Reported measurements

By experiment, one obtains for WN2 (rhombohedral) a unit cell of a = 2.89 Å, c = 16.4 Å.
By experiment, one obtains for Rh5GaGe4 (P213, B20) a unit cell of a = 4.832 Å.
Measurements on Ca5As3 (P63/mcm, Mn5Si3 type) yield a unit cell of a = 8.43 Å, c = 6.75 Å.
By experiment, one obtains for Na2SO4 (thenardite) a unit cell of a = 5.861 Å, b = 9.815 Å, c = 12.307 Å.
By experiment, one obtains for Er4S3(Si2O7) (tetragonal) a unit cell of c = 13.486 Å.
Measurements on GdF3 (powder, YF3 type) yield a unit cell of a = 6.568 Å, b = 6.982 Å, c = 4.391 Å.
Measurements on Hg3O2SO4 (trigonal) yield a unit cell of a = 7.03 Å.
Measurements on Si (cubic, 769 K) yield a unit cell of a = 5.44 Å.
By experiment, one obtains for Li(UO2)B5O9(H2O) a unit cell of a = 6.378 Å, b = 6.224 Å, c = 10.531 Å.
By experiment, one obtains for EuGd2S4 (I-43d, Th3P4 type) a unit cell of a = 8.512 Å.
Measurements on TlErS2 (monoclinic, unique axis c) yield a unit cell of a = 6.96 Å, b = 15.94 Å, c = 4.02 Å.
By experiment, one obtains for Na1.76Mg0.6Al10.35O17 (β''-Al2O3) a unit cell of a = 5.623 Å, c = 33.591 Å.
Measurements on RuS2 (Pa-3, pyrite) yield a unit cell of a = 5.59 Å.
By experiment, one obtains for Ba8Al16Ge30 (clathrate type I, prepared by stoichiometric mixing, 298 K) a unit cell of a = 10.851 Å.
By experiment, one obtains for Lu2Fe3O7 (P63/mmc, (2,1)-type) a unit cell of c = 28.44 Å.
By experiment, one obtains for Ru4Sn6Y (I-42m) a unit cell of a = 6.84 Å, c = 9.786 Å.
By experiment, one obtains for Ga3Zr (I4/mmm, TiAl3 type (D0_22), face-centred F4/mmm cell) a unit cell of a = 5.6 Å.
Measurements on Rh30Nb62Al8 (P42/mnm, sigma) yield a unit cell of a = 9.83 Å, c = 5.122 Å.
Measurements on PbZnFe(AsO4)2(H2O) (tsumcorite) yield a unit cell of a = 9.131 Å, b = 6.326 Å, c = 7.583 Å.
Measurements on NaEu(MoO4)2 (I41/a, scheelite) yield a unit cell of a = 5.245 Å.
By experiment, one obtains for MnSeO4 (α, NiSO4 type) a unit cell of c = 6.848 Å.
Measurements on CaZrSi3O9(H2O)2 (calcium catapleiite, orthorhombic, Pbnn setting) yield a unit cell of a = 7.378 Å, b = 12.779 Å, c = 10.096 Å.
By experiment, one obtains for Ni51.7Mn27.7Ga20.6 (non-modulated tetragonal martensite (NM), cubic parent-phase (L21) axes) a unit cell of a = 5.476 Å, c = 6.568 Å.
By experiment, one obtains for Al2Mo6S8 (Al content approximately 2) a unit cell of a = 9.62 Å, c = 10.02 Å.